Values from experiment

| formula | saturation moment per atom [μB], experimental |
|---|---|
| Co2MnGe (film, 16 nm film on V, prepared at 300 C, moment reduced by site disorder, 298 K) | 0.57 |
| Ni2Mn1.28Co0.12In0.6 (at 5 T, martensitic state, 5 K) | 0.42 |
| CrBr3 (R-3, BiI3 type, saturation magnetization, easy axis c) | 0.75 |
| Tb | 9.2 |
| Cu2OSeO3 (P213, 5 K) | 0.15 |
| CuCr2Se3Br | 0.75 |
| Fe3O4 (magnetite, 273 K) | 0.54 |
| Er (ferromagnetic moment near 0 K, easy axis, along 30° to c, 0 K) | 9.1 |
| Ho3Fe5O12 (Ia-3d, garnet) | 0.69 |
| Ho (near 0 K) | 10 |
| Ba2NaOsO6 (Fm-3m, double perovskite) | 0.02 |
| Ce3Fe25.0Cr4.0H5.4 (C2/m, powder, 298 K) | 0.91 |